Values from experiment

composition	superconducting temperature (lab-measured) [K]
YBa2(Cu0.98Fe0.02)3O7 (zero resistance)	78
BaBi3	5.69
HgBa2Ca6Cu7O16 (P4/mmm, highest Tc, O16+delta)	89
HfRe2 (P63/mmc, C14)	4.8
YbBa2Cu3O7 (film, grown from Ag-containing melt, Ag not incorporated)	90
TlBa2Ca2Cu3O9 (approximate, ideal formula)	120
Tl2Ba2Ca2Cu3O10 (nominal oxygen)	125
NbReSi (oI36 (FeTiSi type))	5.1
TlBa2CaCu2O7 (nominal ideal oxygen content)	91
V0.3Ti0.7 (Im-3m, bcc)	6.14
Nb0.759Al0.241 (Pm-3n, A15, annealed, 50% of transition)	17.6
Mo (amorphous)	8.8
Li2Pt3B0.95Al0.05 (P4332, polycrystal, zero magnetic field)	2.2
MnU6	2.32
PdAuScAl (Fm-3m, Heusler, Pd-Au antisite disordered)	3
Rb3Ba3C60	2
YBa2Cu2.88Al0.12O7 (nominal O7, oxygen content not determined)	51
Ba4C60 (bco)	6.7
NbN (Fm-3m, δ, B1 (NaCl), approximate, nearly stoichiometric)	16
YBa2Cu3O7 (approximate, oxygen content 7-delta)	90
Na0.2Ba5.6Si46 (powder, Si46 clathrate)	3.5
La3S4 (I-43d, Th3P4 type)	8.1
Cr0.4Re0.6 (P42/mnm, D8_b)	2.15
Ba2Ti2Fe2As4O (I4/mmm, intergrowth of BaFe2As2 and BaTi2As2O)	21